Reported measurements

As measured, Si (125 K) is found to have a thermal conductivity of 596 W/(m K).
SiO2 (amorphous, vitreous silica, 298 K) was studied experimentally, and its thermal conductivity equals 1.2 W/(m K).
As measured, Mg2Al4Si5O18 (cordierite, 298 K) is found to have a thermal conductivity of 2.5 W/(m K).
As measured, Ba8Ga16Si30 (lattice part, electronic part subtracted by Wiedemann-Franz, approximate, 298 K) is found to have a thermal conductivity of 1.1 W/(m K).
As measured, Ag42.5In42.5Yb15 (icosahedral quasicrystal, 298 K) is found to have a thermal conductivity of 4.8 W/(m K).
Fe (polycrystal, Armco iron, commercial purity, 194.5 K) was studied experimentally, and its thermal conductivity equals 71.5 W/(m K).
LaCrO3 (ceramic, perovskite, 473 K) was studied experimentally, and its thermal conductivity equals 5 W/(m K).
As measured, Tc (573 K) is found to have a thermal conductivity of 50 W/(m K).